{"formula": "V3Si (Pm-3n, film, A15, as-deposited, evaporated)", "source": "measured", "superconducting temperature [K]": 16}
{"formula": "RuSr2GdCu2O8 (Ru-1212, tetragonal, solid-state synthesis, annealed in flowing oxygen at 1050 C for 72 h)", "source": "measured", "superconducting temperature [K]": 16}
{"formula": "Ta (Im-3m, bcc)", "source": "measured", "superconducting temperature [K]": 4.4}
{"formula": "Mo3Si (Pm-3n, A15, before irradiation)", "source": "measured", "superconducting temperature [K]": 1.5}